According to lab measurements, Sn (diamond, k = 0) has a zone-centre TO phonon of 200 cm⁻¹.

In the laboratory, GaAs (300 K) shows a zone-centre TO phonon of 271 cm⁻¹.

According to lab measurements, SiC (F-43m, film, zincblende, laser-ablated 108 nm film on Si) has a zone-centre TO phonon of 799 cm⁻¹.

In the laboratory, ThO2 (Fm-3m, fluorite) shows a zone-centre TO phonon of 281 cm⁻¹.

According to lab measurements, Si (substrate under annealed oxide film) has a zone-centre TO phonon of 520 cm⁻¹.

According to lab measurements, MgO has a zone-centre TO phonon of 398.2 cm⁻¹.

According to lab measurements, ZnO (P63mc, wurtzite) has a zone-centre TO phonon of 407 cm⁻¹.

In the laboratory, AlN (P63mc, film, wurtzite, A1, sputtered film with residual stress) shows a zone-centre TO phonon of 607 cm⁻¹.

According to lab measurements, CsCl (Pm-3m, film, CsCl structure, 90 K) has a zone-centre TO phonon of 105 cm⁻¹.

In the laboratory, Cd0.2Zn0.8S (main oscillator of two-mode spectrum) shows a zone-centre TO phonon of 268 cm⁻¹.

In the laboratory, GaAs (77 K) shows a zone-centre TO phonon of 269 cm⁻¹.

In the laboratory, InN (P63mc, film, 7.5e+18 carriers per cm³, wurtzite, E1, n-type, in the basal plane) shows a zone-centre TO phonon of 477.1 cm⁻¹.